When Li2Si2O5 (at 589 nm, orthorhombic, middle principal value) is measured, the refractive index is 1.55.
Researchers measured Cu2SO5 (at 589 nm, dolerophane, greatest principal value) and found that its refractive index is 1.88.
When Al2O3 (at 1060 nm, sapphire) is measured, the refractive index is 1.77.
Researchers measured Na3AlF6 (at 589 nm, cryolite, 293 K) and found that its refractive index is 1.34.